Table 4. Band gap of some solids
Material	Eg (eV)
Ba₃SiSe₅	2.58
ZnCr₂Se₄	1.28
Ga₄SnSe₇	2.55
LiH₃(SeO₃)₂	4.9